Reported measurements

## Si (2s, for Si)
Experimental results
core-level binding energy: 149 eV

## Co3O4 (film, O 1s, main oxide component, for O)
Experimental results
core-level binding energy: 529.8 eV

## LaMnO3 (powder, perovskite, O 1s, lattice oxygen; La-deficient (La/Mn 0.91), for O)
Experimental results
core-level binding energy: 529.3 eV

## Cu (3p1/2, for Cu)
Experimental results
core-level binding energy: 77 eV

## PbO2 (O 1s, average of database entries, for O)
Experimental results
core-level binding energy: 528.4 eV

## S (1s, from valence band top, for S)
Experimental results
core-level binding energy: 2472 eV

## CdSe (3d5/2, for Cd)
Experimental results
core-level binding energy: 405.3 eV

## Pd (3d3/2, for Pd)
Experimental results
core-level binding energy: 340.8 eV

## Nd(OH)3 (film, O 1s, component in oxidised MgNd alloy surface layer, for O)
Experimental results
core-level binding energy: 532 eV

## Pm (4p1/2, for Pm)
Experimental results
core-level binding energy: 242 eV

## Fe (2p1/2, relative to Fermi level, for Fe)
Experimental results
core-level binding energy: 719.9 eV

## Cr (film, 2p3/2, metallic Cr layer in sputtered chromium carbide coating, from peak fit, for Cr)
Experimental results
core-level binding energy: 574.2 eV